Reported measurements

Experiments find that Ar (polycrystal, solid) has a longitudinal speed of sound of 1.64 km/s.

Experiment gives SrTiO3 (along [100], 293 K) a longitudinal speed of sound of 7.876 km/s.